Experiments find that Al4SiO8 (mullite, white fused mullite, 77.7% Al2O3) has a density of 3.08 g/cm³. Experiment gives Al2SiO5 (kyanite) a density of 3.675 g/cm³. Experiments find that Ti50Cu50 (amorphous) has a density of 6.25 g/cm³. Experiments find that SiC (P63mc, moissanite) has a density of 3.217 g/cm³. Experiments find that Pd2Si (hexagonal, large cell with 96 formula units) has a density of 9.462 g/cm³. Experiment gives TiC (ceramic) a density of 4.78 g/cm³. Experiment gives Ba (bcc, 293 K) a density of 3.62 g/cm³. Experiment gives RaF2 (cubic, 298 K) a density of 6.7 g/cm³. Experiment gives LiMoO2AsO4 (Pna21) a density of 4.43 g/cm³. Experiment gives Re (573 K) a density of 20.917 g/cm³. Experiment gives Cu50Zr50 (amorphous) a density of 7.404 g/cm³. Experiments find that In (initial density of shock samples) has a density of 7.279 g/cm³.